Laboratory data

[measured] Mn5Si3 (P63/mcm, hexagonal): melting point = 1560 K